BN (ceramic, hexagonal) | experimental | Vickers hardness 2 GPa
Fe80P12.5C7.5 (amorphous, metallic glass) | experimental | Vickers hardness 7.94 GPa
LaB6 (ceramic, dense nanostructured, fibrous texture, spark plasma sintered) | experimental | Vickers hardness 22.3 GPa
Al6Si2O13 (ceramic, mullite, 1000 g load, cracked indentations, intermediate grain size, annealed) | experimental | Vickers hardness 10.9 GPa
GaAs (175 g load) | experimental | Vickers hardness 6.9 GPa
ZrC (ceramic) | experimental | Vickers hardness 20 GPa
Al | experimental | Vickers hardness 0.167 GPa
HfN0.94 (Fm-3m, B1 (NaCl), 300 K) | experimental | Vickers hardness 13.9 GPa
Y3Al5O12 (along [111]) | experimental | Vickers hardness 12.6 GPa
Si2N2O (ceramic, 99% dense, spark plasma sintered, about 5 wt% calcia-alumina additive) | experimental | Vickers hardness 18.7 GPa
Tb | experimental | Vickers hardness 0.863 GPa
LaB6 (polycrystal, approximate, load 0.49 to 0.98 N) | experimental | Vickers hardness 29.4 GPa
Y3Al5O12 (ceramic) | experimental | Vickers hardness 12.8 GPa
Cr (bcc, Meyer hardness, 1.08 HV, load about 2 N) | experimental | Vickers hardness 1.404 GPa
Ca5(PO4)3(OH) (ceramic, hydroxyapatite, 98 N load, spark plasma sintered, 298 K) | experimental | Vickers hardness 5.9 GPa
MoSi2 (polycrystal, as-received, load 500 mN) | experimental | Vickers hardness 13.34 GPa